Laboratory data

## AgGaTe2 (I-42d, powder, chalcopyrite, 667 K)
Lab-measured results
unit cell: a = 6.357 Å, c = 11.955 Å

## Na2ZrSi6O15(H2O)3 (elpidite)
Lab-measured results
unit cell: a = 7.14 Å, b = 14.68 Å, c = 14.65 Å

## TbCrO3 (orthorhombic)
Lab-measured results
unit cell: c = 7.574 Å

## Ba3ZnTa2O9 (ceramic, perovskite)
Lab-measured results
unit cell: a = 5.787 Å, c = 7.087 Å

## FeP (oP8)
Lab-measured results
unit cell: a = 5.79 Å

## BaNa2MnTiB2Si6O20 (tienshanite)
Lab-measured results
unit cell: a = 16.755 Å, c = 10.435 Å

## Mn0.05Ti0.95O (Fm-3m, NaCl type)
Lab-measured results
unit cell: a = 4.174 Å

## NdFeO3 (perovskite, cubic or pseudocubic cell)
Lab-measured results
unit cell: a = 3.87 Å

## Gd(IO3)3 (297 K)
Lab-measured results
unit cell: a = 13.437 Å, b = 8.523 Å, c = 7.136 Å

## NbBr4 (orthorhombic)
Lab-measured results
unit cell: c = 7.19 Å

## GaAsO4 (trigonal, quartz form, 173 K)
Lab-measured results
unit cell: a = 4.986 Å, c = 11.375 Å

## LaMo5O8 (powder)
Lab-measured results
unit cell: a = 9.914 Å, b = 9.089 Å, c = 7.573 Å

## ZnKP3O9 (benitoite type)
Lab-measured results
unit cell: a = 6.606 Å, c = 9.743 Å

## La1.5Mg1.5Ni9 (R-3m, PuNi3 type)
Lab-measured results
unit cell: a = 4.984 Å, c = 24.006 Å

## In(OH)3 (Im-3, dzhalindite)
Lab-measured results
unit cell: a = 7.939 Å

## AlPO4(H2O)2 (variscite, orthorhombic, axis setting with b shortest)
Lab-measured results
unit cell: c = 9.62 Å

## YCl3(H2O)6
Lab-measured results
unit cell: a = 7.835 Å, b = 6.473 Å, c = 9.582 Å

## La (Fm-3m, β, A1, phase stable above 340 C)
Lab-measured results
unit cell: a = 5.32 Å

## Ba2Na4CeFeNb2Si8O28(H2O)5 (P63/mcm, ilimaussite)
Lab-measured results
unit cell: a = 10.8 Å, c = 20.31 Å

## Gd(OH)2Cl (1s monoclinic)
Lab-measured results
unit cell: b = 3.749 Å

## Ca2Al(OH)7 (double-layer, similar to C6)
Lab-measured results
unit cell: a = 5.74 Å

## Fe (Im-3m, δ, bcc, high-temperature phase, stable above 1401 °C)
Lab-measured results
unit cell: a = 2.93 Å

## Pt5Al3 (orthorhombic)
Lab-measured results
unit cell: a = 5.41 Å, b = 10.7 Å, c = 3.95 Å

## Ag0.82Al0.18 (Fm-3m, fcc (cF4))
Lab-measured results
unit cell: a = 4.064 Å